Values from experiment

Q: What activation energy of diffusion has been measured for Fe3O4 (magnetite, self-diffusion, in equilibrium with Fe2O3, for Fe)?
A: 2.385 eV.

Task: give the experimental result for CdS (slow component, for Ag, 573 to 773 K).
Answer: activation energy of diffusion 1.2 eV

Task: give the experimental result for InSb (for Co).
Answer: activation energy of diffusion 0.39 eV

Q: What activation energy of diffusion has been measured for Pd (best fit to data of many authors, alpha phase, low H concentration, for H)?
A: 0.23 eV.

Q: What activation energy of diffusion has been measured for Ti (Im-3m, β, below about 1200 C, for Fe)?
A: 1.3009 eV.

Task: give the experimental result for Si (for Sb, 1373 to 1623 K).
Answer: activation energy of diffusion 3.9 eV

Q: What activation energy of diffusion has been measured for GaAs (without arsenic overpressure, rapid thermal processing, spin-on glass source, for Sn, 1123 to 1273 K)?
A: 2.3 eV.

Task: give the experimental result for Fe (Im-3m, α (bcc), low-temperature value, ferromagnetic state, for Fe).
Answer: activation energy of diffusion 2.91 eV